formula & method & formation enthalpy [kJ/mol] \\
\hline
CuSO4(H2O)5 (chalcanthite, 298 K) & experiment & -2279.7 \\